Reported measurements

GaAs (acceptor, shallow, for Zn) by measurement -> defect level above the valence band 0.031 eV